[experimental] SrO (Fm-3m, at 589 nm, rock-salt): refractive index = 1.87
[experimental] Ba0.25Sr0.75Nb2O6 (along c): refractive index = 2.3
[experimental] La(NO3)3(H2O)6 (P-1, at 589 nm, triclinic, middle principal value): refractive index = 1.552
[experimental] BeAlSiO4(OH) (euclase, yellow light, least principal value): refractive index = 1.652
[experimental] NH4Na(SO4)(H2O)2 (P212121, at 589 nm, lecontite, middle principal value): refractive index = 1.452
[experimental] ZrO2 (film, at 550 nm, reactive low voltage ion plated, arc current 40 A, O2 pressure 20e-4 mbar): refractive index = 2.187
[experimental] FeSO4(H2O)5 (at 589 nm, siderotil): refractive index = 1.525
[experimental] ZnS (F-43m, at 578 nm, sphalerite): refractive index = 2.372
[experimental] Al2Si2O5(OH)4 (at 589 nm, dickite, mean index, oriented aggregate): refractive index = 1.562
[experimental] MgO (at 365 nm, 297.65 K): refractive index = 1.772
[experimental] SbSI (at 633 nm, paraelectric, along a, 295 K): refractive index = 2.87
[experimental] SiO2 (at 589 nm, tridymite, natural, orthorhombic, least principal value): refractive index = 1.477
[experimental] Na0.95Ca0.05Al1.05Si2.95O8 (at 589 nm, albite, middle principal value): refractive index = 1.532
[experimental] Ca2Al1.89Fe1.11Si3O12(OH) (at 589 nm, epidote, middle principal value): refractive index = 1.762
[experimental] Ca2Mn3Si3O12(OH) (Cmcm, at 589 nm, orientite, greatest principal value): refractive index = 1.794
[experimental] Zn2(AsO4)(OH) (at 589 nm, adamite, least principal value): refractive index = 1.708
[experimental] SiO2 (at 550 nm, quartz): refractive index = 1.5468
[experimental] Tl2Mn(SO4)2(H2O)6 (at 589 nm, greatest principal value): refractive index = 1.6084
[experimental] Ca3(SiO3)2(OH)2(H2O)2 (Cc, at 589 nm, afwillite, greatest principal value): refractive index = 1.634
[experimental] Gd(Ag(CN)2)3(H2O)3 (at 589 nm, greatest principal value): refractive index = 1.719
[experimental] CsV(SO4)2(H2O)12 (cubic alum, violet light): refractive index = 1.4878
[experimental] ZrSiO4 (at 589 nm, zircon (high), least principal value): refractive index = 1.928
[experimental] SnO2 (at 589 nm, tetragonal): refractive index = 1.996
[experimental] B2O3 (amorphous, glass): refractive index = 1.45
[experimental] MgF2 (at 4000 nm, in the basal plane, 298 K): refractive index = 1.349
[experimental] Na4SiO4 (single listed value): refractive index = 1.53
[experimental] Rb2Mn(SO4)2(H2O)6 (at 589.3 nm, least principal value, 298 K): refractive index = 1.4767
[experimental] Al2O3 (R-3c, at 2000 nm, sapphire): refractive index = 1.738
[experimental] PbS (at 619.9 nm): refractive index = 4.29
[experimental] Na4BaB2Ti2Si10O30 (at 589 nm, leucosphenite, monoclinic): refractive index = 1.657
[experimental] SrTiO3 (mid-range infrared, rounded): refractive index = 2.2
[experimental] MgAl2(SO4)4(H2O)22 (P2, at 589 nm, pickeringite, middle principal value): refractive index = 1.48